Measured properties

CdTe (298 K) by measurement -> formation enthalpy -23.5 kcal/mol